Values from experiment

CaSO4 (Cmcm, at 589 nm, anhydrite, least principal value, 378 K) by measurement -> refractive index 1.6
LiNbO3 (at 1060 nm, in the basal plane) by measurement -> refractive index 2.2
Ca5(PO4)3F (at 589 nm, apatite, in the basal plane, 298 K) by measurement -> refractive index 1.6
Na4CeTiPSi7O22(H2O)5 (at 589 nm, laplandite, least principal value) by measurement -> refractive index 1.6
Na4Ge9O20 (at 589 nm, greatest principal value) by measurement -> refractive index 1.7
KClO4 (at 656 nm, orthorhombic, middle principal value) by measurement -> refractive index 1.5
Na2Ni(SO4)2(H2O)4 (at 589 nm, nickelblödite, least principal value) by measurement -> refractive index 1.5
TeO2 (Pbca, at 589 nm, tellurite, greatest principal value) by measurement -> refractive index 2.4
AlAs (F-43m, zincblende, 298 K) by measurement -> refractive index 3.2
BaPt(CN)4(H2O)4 (at 589 nm, greatest principal value) by measurement -> refractive index 1.9
Cu (at 640 nm) by measurement -> refractive index 0.097
(NH4)2Mg(SO4)2(H2O)6 (P21/c, at 589 nm, boussingaultite, natural crystals, least principal value) by measurement -> refractive index 1.5
KNbO3 (at 1064 nm, least principal value) by measurement -> refractive index 2.1
Fe2TiO5 (at 589 nm, pseudobrookite, middle principal value) by measurement -> refractive index 2.4
KBr (infrared window material) by measurement -> refractive index 1.5
Y(NO3)3(H2O)4 (at 589 nm, middle principal value) by measurement -> refractive index 1.5